Experimental results

Experiment gives SiC (β, cubic) a unit cell of a = 4.35 Å. Experiment gives MgNH4(PO3)3 (R3, rhombohedral) a unit cell of a = 10.24 Å, c = 7.153 Å. Experiments find that CdTe (cubic) has a unit cell of a = 6.477 Å. Experiment gives CuGd3SiS7 (hexagonal) a unit cell of c = 5.67 Å. Experiment gives Ni0.75Zn0.25Al2O4 (Fd-3m, spinel) a unit cell of a = 8.063 Å. Experiments find that BaTiO3 (Pm-3m, cubic perovskite) has a unit cell of a = 4 Å. Experiments find that KNa3Mg4Si12O30 (P6/mcc, eifelite) has a unit cell of a = 10.14 Å, c = 14.22 Å. Experiment gives La2CuO4 (I4/mmm, K2NiF4 type, oxygen excess delta, non-superconducting) a unit cell of a = 3.79 Å, c = 13.19 Å. Experiment gives ZrC a unit cell of a = 4.69 Å. Experiments find that NH4NO3 (P-421m, G0_9 tetragonal, stable 84.2 to 125.2 C) has a unit cell of a = 5.74 Å. Experiments find that Te (hexagonal lattice, trigonal symmetry) has a unit cell of a = 4.457 Å, c = 5.929 Å. Experiment gives Rb3CoCl5 (I4/mcm, Cs3CoCl5 type) a unit cell of a = 8.799 Å, c = 14.239 Å. Experiment gives AlFe (Pm-3m, powder, CsCl type) a unit cell of a = 2.908 Å. Experiment gives I0.69Fe0.3Co3.7Sb12 (Im-3, skutterudite, nominal Fe content, actual I filling) a unit cell of a = 9.131 Å. Experiments find that CaTe3O8 (carlfriesite) has a unit cell of a = 12.576 Å, b = 5.662 Å, c = 9.994 Å. Experiment gives Pa2O5 (fluorite type) a unit cell of a = 5.455 Å. Experiments find that Zn3P2 (P42/nmc, tetragonal) has a unit cell of a = 8.097 Å, c = 11.45 Å. Experiments find that Fe17Lu2 (P63/mmc, Ni17Th2 type) has a unit cell of a = 8.369 Å, c = 8.259 Å. Experiment gives BaSi2O5 (sanbornite (β), natural) a unit cell of a = 7.688 Å, b = 13.523 Å, c = 4.629 Å. Experiments find that Na1.7Ti6O11 (P42/mnm) has a unit cell of a = 11.746 Å, c = 2.987 Å. Experiments find that Si (Fd-3m, diamond, about 1e18 cm-3 interstitial oxygen) has a unit cell of a = 5.431 Å. Experiments find that Y (P63/mmc, hcp, 298 K) has a unit cell of a = 3.65 Å, c = 5.741 Å. Experiment gives ErFeNi4 a unit cell of a = 4.882 Å, c = 3.995 Å. Experiment gives HoH3 (hexagonal, H/M 2.9-3.0) a unit cell of c = 6.56 Å. Experiments find that Na12Mn7(SO4)13(H2O)15 (R-3, loeweite type, trigonal) has a unit cell of a = 19.09 Å, c = 13.55 Å. Experiments find that Ag2HgS2 (imiterite) has a unit cell of a = 4.039 Å, b = 8.005 Å, c = 6.58 Å. Experiments find that DyMnO3 (orthorhombic) has a unit cell of a = 5.272 Å. Experiment gives MgSiO3 (perovskite, 300 K) a unit cell of a = 4.78 Å. Experiment gives TiCl4 (monoclinic solid) a unit cell of a = 9.7 Å, b = 6.48 Å, c = 9.75 Å. Experiment gives Ne (fcc) a unit cell of a = 4.462 Å. Experiments find that CuBr (γ, cubic) has a unit cell of a = 5.69 Å. Experiments find that ZnBaNd2S5 (tetragonal) has a unit cell of a = 7.839 Å, c = 13.613 Å.